How wide is the band gap in RuSb2Te? It's 1.2 eV.

The conduction band of CoSb2 lies 0.17 eV above its valence band.